Reported measurements

Se (metallic) by measurement -> melting point 220 °C
Ni (approximate) by measurement -> melting point 1450 °C
Ca3SiO5 (incongruent) by measurement -> melting point 2150 °C
KTiCl4 by measurement -> melting point 654 °C